SrOs4As12 has no band gap: it is a metal.

What is the band gap of OsW2? It has none, as it is a metal.